Laboratory data

By experiment, one obtains for Fe2Nb (P63/mmc, MgZn2 type, inclusions in sintered Nd-Fe-B magnet) a unit cell of a = 4.82 Å, c = 7.87 Å. Measurements on Bi2P4O13 yield a unit cell of a = 11.98 Å, b = 6.88 Å, c = 13.29 Å. By experiment, one obtains for HoCo3B2 (P6/mmm, 298 K) a unit cell of a = 5.03 Å. By experiment, one obtains for MgCO3(H2O)5 (lansfordite) a unit cell of a = 12.48 Å, c = 7.34 Å.